Measured properties

Measurements on GaAs (F-43m, zincblende, acceptor, for Cr) yield a defect level above the valence band of 0.81 eV.
Measurements on Si (donor, for Cu-related defect) yield a defect level above the valence band of 0.1 eV.